formula & method & cohesive energy [kJ/mol] \\
\hline
B (standard atomization enthalpy) & experiment & 590 \\
Ta (enthalpy of atomization at 298.15 K, 298.15 K) & experiment & 782 \\
Be & experiment & 318 \\
TiO2 (enthalpy at 298 K, per formula unit, 298.15 K) & experiment & 1910 \\
Ra (heat of atomisation) & experiment & 159 \\
Ba (enthalpy of atomisation at 298.15 K, 298 K) & experiment & 185 \\
Li (bcc, heat of atomization at 298 K, 298 K) & experiment & 156 \\
Ir (atomisation enthalpy at 298 K, 298 K) & experiment & 669 \\